Laboratory data

## Be2SiO4 (R-3, phenakite, mineral specific gravity, rounded)
Experimental results
density: 3 g/cm³

## YbB6
Experimental results
density: 5.57 g/cm³

## Ba6Ta2O11
Experimental results
density: 6.906 g/cm³

## Se (amorphous, black vitreous)
Experimental results
density: 4.28 g/cm³